compound	second-harmonic coefficient (measured) [pm/V]
HgS (at 1320 nm, trigonal, d11)	47
CsBe2BO3F2 (R32, d11)	0.5
Ag3AsS3 (at 10600 nm, proustite, d22, magnitude, sign given as ±)	18
GaAs (d14, for mid-IR use)	94
ZnO (at 1058 nm, hexagonal, d15)	1.9
LiNbO3 (3m, d33, congruent (Li/Nb 0.946), fundamental 1064 nm where available)	-25
LiNbO3 (d15)	4.4
K3Li2Nb5O15 (at 1060 nm, d31, relative to LiNbO3 d31)	7.8
BaTiO3 (at 1064 nm, tetragonal, class 4mm, d33)	6.8
KNbO3 (at 1064.2 nm, d32)	-14
LiNbO3 (R3c, d31)	-4.3
TeO2 (at 1318 nm, tetragonal, d14)	0.34
GaAs (F-43m, zincblende, d14)	94
GaSe (at 10600 nm, d22, relative to Ag3SbS3)	75
RbTiOAsO4 (d33, for mid-infrared use)	16
K3Li2Nb5O15 (at 1064.2 nm, d31, point group 4mm)	6.2
KNbO3 (orthorhombic, d33)	-20
CuGaSe2 (at 10600 nm, d36)	27
BaTiO3 (d33, bulk, approximate)	6.8
ZnGeP2 (I-42d, chalcopyrite, largest phase-matchable coefficient)	75
InSe (at 694 nm, d16, relative to GaAs d14)	281
LiNbO3 (d31)	-4.4
KH2PO4 (at 1064 nm, d14)	0.4
CsTiOAsO4 (at 1064 nm, d32)	3.4